SiZr3 is a metal, with no band gap. CePtSi2 is a metal ($E_g$ = 0 eV).